- InF3 (298 K): standard entropy (measured) 110 J/(mol K)
- Al2SiO5 (kyanite, 298 K): standard entropy (measured) 86.68 J/(mol K)
- TiO2 (298 K): standard entropy (measured) 51 J/(mol K)
- CaPb (298 K): standard entropy (measured) 80.8 J/(mol K)